Yttrium scandium aluminum garnet (Y₃Sc₂Al₃O₁₂) is an insulator whose band gap is 6.0 eV. It takes about 2.3 eV to lift an electron across the band gap of CdSc₂S₄.